Reported measurements

As measured, Tl0.6LaSrCu1.4O5 is found to have a unit cell of a = 3.771 Å, c = 8.853 Å.
As measured, Sr(Co0.5Os0.5)O3 (perovskite type, tetragonal) is found to have a unit cell of a = 7.86 Å, c = 7.92 Å.